Reported measurements

Researchers measured (NH4)5La(SO4)4 (greatest principal value) and found that its refractive index is 1.6.